[measured] Cd(NO3)2(H2O)4 (congruent): melting point = 333 K
[measured] SrF2 (Fm-3m, fluorite): melting point = 1710 K